Laboratory data

Task: give the experimental result for Na (initial density of shock-test samples).
Answer: density 0.97 g/cm³

Q: What density has been measured for MgBO2(OH) (szaibelyite)?
A: 2.6 g/cm³.

Q: What density has been measured for Bi0.9Dy0.1FeO3 (ceramic, rhombohedral perovskite, X-ray density, traces of orthorhombic phase and minor impurities in sample, 298 K)?
A: 8.3 g/cm³.

Task: give the experimental result for KAu(CN)2 (298 K).
Answer: density 3.5 g/cm³

Task: give the experimental result for MgCO3 (magnesite).
Answer: density 3 g/cm³

Task: give the experimental result for YB4.
Answer: density 4.4 g/cm³

Q: What density has been measured for SnCl2(H2O)2 (288 to 298 K)?
A: 2.7 g/cm³.

Task: give the experimental result for SrO (cubic).
Answer: density 5 g/cm³

Q: What density has been measured for Ca3Cr2Si3O12 (Ia-3d, uvarovite garnet, X-ray density from cell)?
A: 3.8 g/cm³.

Q: What density has been measured for P (violet, monoclinic)?
A: 2.4 g/cm³.

Q: What density has been measured for ZnO (P63mc, wurtzite, 300 K)?
A: 5.7 g/cm³.

Task: give the experimental result for H2O (P63/mmc, ice Ih, 93 K).
Answer: density 0.93 g/cm³

Task: give the experimental result for PbFe3(AsO4)(SO4)(OH)6 (beudantite, trigonal, directly measured).
Answer: density 4.5 g/cm³

Q: What density has been measured for TiO2 (Pbca, brookite, 298 K)?
A: 4.1 g/cm³.

Q: What density has been measured for Sb (printed as specific gravity)?
A: 6.6 g/cm³.

Task: give the experimental result for Rb4Sn5P4Se20 (trigonal, calculated from X-ray cell).
Answer: density 4.7 g/cm³

Task: give the experimental result for Na4Fe2(SO4)4(OH)2(H2O)3 (metasideronatrite, specific gravity of mineral).
Answer: density 2.5 g/cm³

Task: give the experimental result for BaO (Fm-3m, rock salt, X-ray density, 298 K).
Answer: density 6 g/cm³

Q: What density has been measured for Rh (fcc, 298 K)?
A: 12 g/cm³.

Q: What density has been measured for SiO2 (low cristobalite, 296 K)?
A: 2.3 g/cm³.

Q: What density has been measured for Al2O3?
A: 4 g/cm³.

Task: give the experimental result for K3Rh(NO2)6.
Answer: density 2.7 g/cm³

Q: What density has been measured for Al3Mg2 (Fd-3m, β)?
A: 2.2 g/cm³.

Q: What density has been measured for Zn2(NH3)2(NH2)3Cl (P21212, X-ray density, 298 K)?
A: 2.1 g/cm³.